Experimental results

composition	elastic constant C11 (measured) [GPa]
Co	307